Values from experiment

formula	volume thermal expansion coefficient (experimental) [10⁻⁶/K]
LiIO3 (hexagonal)	95
Al2SiO5 (andalusite, 298 to 1273 K)	23
Mg (three times linear coefficient, 293 K)	76
Ho5Co6Sn18 (I41/acd, polycrystal, Tb5Rh6Sn18 type, 295 to 443 K)	34
MgO (300 K)	32
SO3 (γ (S3O9), 83 to 195 K)	280
HfMo2O8 (trigonal, 298 to 973 K)	39
LiBr (195 to 273 K)	140